Experimental results

compound & method & unit cell \\
\hline
CsAl(NH2)4 (tetragonal) & experiment & a = 7.579 Å, c = 5.375 Å \\
BeO & experiment & a = 2.69 Å \\
U (β, 935 K) & experiment & a = 10.744 Å, c = 5.652 Å \\
Tl3PMo12O40(H2O)4 (Pn-3m, Keggin structure type A, cubic) & experiment & a = 11.62 Å \\